W ((123) face) was studied experimentally, and its work function equals 4.52 eV.
Ni (film, polycrystalline film deposited at 77 K, unsintered) was studied experimentally, and its work function equals 4.58 eV.